composition	activation energy of diffusion (experimental) [eV]
Al0.24Ga0.76As (film, from diffusion depth squared over time, ZnO-SiO2 film source, for Zn)	2.2
Fe3O4 (in argon, for Fe, 1123 to 1348 K)	3.64
InAs (self-diffusion, for As)	4.45
GaP (component I, for Au, 1323 to 1523 K)	2.5
ZnS (tracer self-diffusion, for S)	1.44
CdS (for In, in the basal plane, 923 to 1203 K)	2.03
GaAs (for Se)	4.2
AgCl (Fm-3m, NaCl type, for Cl, 573 to 673 K)	1.58